Laboratory data

As measured, SrAl2O4 (298 K) is found to have a formation enthalpy of -2338.9 kJ/mol.

FeCr2O4 (chromite, 298.15 K) was studied experimentally, and its formation enthalpy equals -1460 kJ/mol.

Pb3O2(SO4) (298 K) was studied experimentally, and its formation enthalpy equals -1373.1 kJ/mol.

As measured, ZnSb is found to have a formation enthalpy of -14.6 kJ/mol.

NbC (Fm-3m, NaCl type, 298 K) was studied experimentally, and its formation enthalpy equals -138.9 kJ/mol.

As measured, HgS (298 K) is found to have a formation enthalpy of -53.346 kJ/mol.

As measured, TmPt (298 K) is found to have a formation enthalpy of -242 kJ/mol.

As measured, LaSe (cubic, 298 K) is found to have a formation enthalpy of -405 kJ/mol.

Al2O3 (film, rhombohedral, 298 K) was studied experimentally, and its formation enthalpy equals -1671.8 kJ/mol.

As measured, CoCO3 (298 K) is found to have a formation enthalpy of -713 kJ/mol.

Nd2O3 (α, 298 K) was studied experimentally, and its formation enthalpy equals -1807.9 kJ/mol.

FeCO3 (siderite, 298 K) was studied experimentally, and its formation enthalpy equals -761.18 kJ/mol.